- Mg24Tb5: unit cell (lab-measured) a = 11.28 Å
- SrMg2Sb2 (P-3m1, Al2CaSi2 type): unit cell (lab-measured) a = 4.7 Å, c = 7.83 Å